$E_g$(ZnTe) = 2.26 eV. Take the band gap of AgPbBiTe3 to be approximately 0.28 eV.